Laboratory data

Measurements on Cr0.7Mn0.2S (hexagonal Cr1-xS type, inclusion in steel, microprobe composition) yield a unit cell of a = 3.474 Å, c = 5.854 Å.